Reported measurements

composition, source, diffusion prefactor D0 [cm²/s]
"Y (polycrystal, α, for Ag, 1178 to 1453 K)", measured, 0.0054
"NiO (Fm-3m, rock-salt, in CO2, for Ni, 1453 to 2033 K)", measured, 0.021
"SrMnO2.54 (cubic, oxygen-deficient SrMnO3-y, start composition O2.54-2.57, chemical diffusion during reoxidation, for O, 493 to 773 K)", measured, 0.0072
"Cr0.0573Fe0.9427 (polycrystal, fcc, for Ni)", measured, 0.282
"KAlSi3O8 (for O, 623 to 973 K)", measured, 4.5e-08
"Ti0.4U0.6 (γ, interdiffusion, for Ti, 1223 to 1348 K)", measured, 0.004
Cu (for Zn), measured, 0.78
"Al (for Fe, 793 to 933 K)", measured, 910000
"AlFe3 (polycrystal, for Al, 823 to 903 K)", measured, 174
"Cr (polycrystal, for C)", measured, 0.009
"Pr (polycrystal, β, for Ag, 1085 to 1195 K)", measured, 0.032
"Th (Im-3m, β (bcc), for N)", measured, 0.0023